Reported measurements

As measured, Mo is found to have a transverse speed of sound of 3.5 km/s.
As measured, Na2Al2Si3O10(H2O)2 (natrolite, displacement along [001], along [010]) is found to have a transverse speed of sound of 2.9 km/s.